Experimental results

compound	activation energy of ionic conduction (experimental) [eV]
Li2GeS3 (amorphous, glass, for Li)	0.51
K0.50Bi0.50F2 (for F)	0.38